{"formula": "CdTe (F-43m, sphalerite, 77 K)", "source": "measured", "piezoelectric coefficient e14 [C/m²]": 0.034}
{"formula": "La3Ga5.5Nb0.5O14 (langasite type)", "source": "measured", "piezoelectric coefficient e14 [C/m²]": 0.061}
{"formula": "La3Ga5.5Ta0.5O14 (langasite type)", "source": "measured", "piezoelectric coefficient e14 [C/m²]": 0.094}
{"formula": "La3Ga5.5Ta0.5O14 (langatate)", "source": "measured", "piezoelectric coefficient e14 [C/m²]": 0.094}
{"formula": "InSb (F-43m, zincblende)", "source": "measured", "piezoelectric coefficient e14 [C/m²]": -0.071}
{"formula": "AlPO4 (berlinite)", "source": "measured", "piezoelectric coefficient e14 [C/m²]": 0.13}
{"formula": "ZnSe (F-43m, sphalerite)", "source": "measured", "piezoelectric coefficient e14 [C/m²]": 0.045}
{"formula": "InP (F-43m, zinc blende)", "source": "measured", "piezoelectric coefficient e14 [C/m²]": -0.04}
{"formula": "La3Ga5SiO14 (P321, langasite)", "source": "measured", "piezoelectric coefficient e14 [C/m²]": 0.188}
{"formula": "GaAs (F-43m, zincblende, magnitude only)", "source": "measured", "piezoelectric coefficient e14 [C/m²]": 0.16}
{"formula": "SiO2 (α-quartz, left-handed quartz)", "source": "measured", "piezoelectric coefficient e14 [C/m²]": -0.0406}
{"formula": "TeO2 (tetragonal 422)", "source": "measured", "piezoelectric coefficient e14 [C/m²]": 0.216}